Values from experiment

Cs2MoOS3 | experimental | unit cell a = 9.771 Å, b = 7.242 Å